{"formula": "CuO (incongruent)", "source": "measured", "melting point [°C]": 1120}
{"formula": "Cu (99.95% pure)", "source": "measured", "melting point [°C]": 1080}
{"formula": "InAs", "source": "measured", "melting point [°C]": 947}
{"formula": "SnO2", "source": "measured", "melting point [°C]": 1850}
{"formula": "S (orthorhombic (α))", "source": "measured", "melting point [°C]": 113}
{"formula": "Ag2FeSiSe4 (orthorhombic)", "source": "measured", "melting point [°C]": 569}
{"formula": "H2S", "source": "measured", "melting point [°C]": -85}
{"formula": "EuO", "source": "measured", "melting point [°C]": 1970}
{"formula": "Rh", "source": "measured", "melting point [°C]": 1970}
{"formula": "Au0.9Pt0.1", "source": "measured", "melting point [°C]": 1150}
{"formula": "TiC (fcc)", "source": "measured", "melting point [°C]": 3140}
{"formula": "CuSbTe2", "source": "measured", "melting point [°C]": 530}